Values from experiment

- La (enthalpy of atomisation at 298 K, not 0 K, 298 K): cohesive energy (lab-measured) 431 kJ/mol
- Cu (sublimation enthalpy at 25 C, 298 K): cohesive energy (lab-measured) 340 kJ/mol
- Rb (standard enthalpy of atomisation from the element's standard state, not 0 K energy): cohesive energy (lab-measured) 80.9 kJ/mol
- Tc (enthalpy of atomization at 298 K, 298 K): cohesive energy (lab-measured) 677 kJ/mol
- Mn (enthalpy of atomisation at 298.15 K, 298 K): cohesive energy (lab-measured) 284.9 kJ/mol
- Hf (sublimation enthalpy to monatomic gas at 298 K, 298 K): cohesive energy (lab-measured) 619.2 kJ/mol
- Be (P63/mmc, hcp, standard enthalpy of atomization, 298 K): cohesive energy (lab-measured) 324 kJ/mol
- Pb (sublimation enthalpy at 298 K, 298 K): cohesive energy (lab-measured) 195.2 kJ/mol
- Zn (standard sublimation enthalpy): cohesive energy (lab-measured) 131 kJ/mol
- Ru (hcp, standard enthalpy of atomisation, 298 K): cohesive energy (lab-measured) 642.7 kJ/mol
- K (0 K): cohesive energy (lab-measured) 90 kJ/mol
- Sc (atomisation enthalpy at 298 K, 298 K): cohesive energy (lab-measured) 377.8 kJ/mol
- Zn (standard enthalpy of atomization, 298 K): cohesive energy (lab-measured) 130.7 kJ/mol
- B (standard enthalpy of atomization): cohesive energy (lab-measured) 582 kJ/mol
- NaF: cohesive energy (lab-measured) 761 kJ/mol
- Hf (atomisation enthalpy at 298 K, from standard state, 298 K): cohesive energy (lab-measured) 619 kJ/mol
- Co (P63/mmc, hcp, standard enthalpy of atomization, 298 K): cohesive energy (lab-measured) 428 kJ/mol
- Tc (hcp, heat of atomization at 298 K, 298 K): cohesive energy (lab-measured) 649 kJ/mol
- Ge (0 K): cohesive energy (lab-measured) 372 kJ/mol
- La (atomisation enthalpy at 298 K, 298 K): cohesive energy (lab-measured) 402.1 kJ/mol
- Pb (sublimation enthalpy, standard state): cohesive energy (lab-measured) 197 kJ/mol
- Li (atomization enthalpy at 25 C, 298 K): cohesive energy (lab-measured) 159.3 kJ/mol
- Al (standard enthalpy of atomization): cohesive energy (lab-measured) 329.7 kJ/mol
- Fe (sublimation enthalpy to gas): cohesive energy (lab-measured) 414 kJ/mol